composition, source, ferroelectric Curie temperature [°C]
CaBi4Ti4O15 (approximate value), experimental, 790